Experimental results

Dy2S3 was studied experimentally, and its density equals 6.54 g/cm³.